## Ge (acceptor, for Ni, 300 K)
Lab-measured results
defect level above the valence band: 0.36 eV

## SiC (6H, acceptor, for Al)
Lab-measured results
defect level above the valence band: 0.23 eV

## GaAs (doubly charged copper ion, for Cu)
Lab-measured results
defect level above the valence band: 0.45 eV

## Si (hole trap, for Au)
Lab-measured results
defect level above the valence band: 0.35 eV